K2Hg3Sn2S8 possesses a band gap of 2.4 eV. KCu4S3 is a metallic conductor, and has no band gap. The valence and conduction bands of KHgSbSe3 are separated by approximately 1.85 eV. With a band gap of 1.8 eV, KP15 is a semiconductor.